Values from experiment

composition, source, linear thermal expansion coefficient [10⁻⁶/K]
Sr (200 K), experimental, 23
"B4C (ceramic, rhombohedral, 293 to 1270 K)", experimental, 6